Experimental results

| formula | unit cell, measured |
|---|---|
| ZrO2 (Fm-3m, cubic fluorite, in reducing atmosphere, 2503 K) | a = 5.247 Å |
| H2 (cubic, ortho-hydrogen, low temperature) | a = 5.312 Å |
| K2RuCl6 (Fm-3m) | a = 9.738 Å |
| (NH4)2SiF6 | a = 5.77 Å, c = 4.78 Å |
| BaMnF4 (orthorhombic, setting A2_1am) | a = 6 Å, b = 15.1 Å, c = 4.23 Å |
| Cu6O8InCl (Fm-3m, powder) | a = 9.166 Å |
| MnP (distorted NiAs type, 298 K) | a = 5.916 Å, b = 5.26 Å, c = 3.173 Å |
| Na3Li3Fe2F12 (Ia-3d, powder, garnet) | a = 12.393 Å |
| CuTi3 (P4/mmm, CuTi3 type) | a = 4.16 Å, c = 3.59 Å |
| Ni5P4 (Ni5P4 type, in Ni-P-Sn sample annealed at 200 °C) | a = 6.797 Å, c = 11.015 Å |
| Li2GeO3 | a = 9.6 Å, c = 4.8 Å |
| Cu2MgSnSe4 (tetragonal) | a = 5.721 Å, c = 11.435 Å |
| Sr0.6Ba0.4Nb2O6 (P4bm, tetragonal tungsten bronze) | a = 12.467 Å, c = 3.938 Å |
| C (graphite, 300 K) | a = 2.46 Å, c = 6.7 Å |
| Ni3S2 (film, monoclinic (distorted Ni3S2 type, M2 phase), epitaxial on Al2O3(001); subcell, true a may be doubled) | a = 2.91 Å |
| TiAu2 (I4/mmm, C11b) | a = 3.419 Å, c = 8.514 Å |
| LaSb (Fm-3m, rock-salt) | a = 6.47 Å |
| Cu2HgSnS4 (tetragonal) | c = 10.895 Å |
| AuZn3 (cubic) | a = 7.893 Å |
| Sn (α, diamond) | a = 6.49 Å |
| KNH2 (β) | a = 4.282 Å, c = 6.182 Å |
| Ag2CdSnSe4 (orthorhombic) | a = 4.262 Å |
| PuO2 (298 K) | a = 5.396 Å |
| MnBr2 (P-3m1) | c = 6.26 Å |
| NH4NO3 (V) | a = 7.98 Å |
| Ba2LiOsO6 (Fm-3m, double perovskite) | a = 8.105 Å |
| Na (Im-3m, bcc, low-temperature value, near 0 K) | a = 4.225 Å |
| NiSi2 (cubic, 298 K) | a = 5.395 Å |
| Cd(OH)Cl (P63mc, Cd(OH)Cl type (C27)) | c = 10.27 Å |
| TlNd3N (Pm-3m, cubic antiperovskite) | a = 4.957 Å |
| YbMnO2.93 (P63cm, hexagonal, LuMnO3 type, prepared at 1400 °C, air-quenched) | a = 6.059 Å, c = 11.36 Å |
| Mg41Nd5 (I4/m, βe, tetragonal) | a = 14.7 Å, c = 10.4 Å |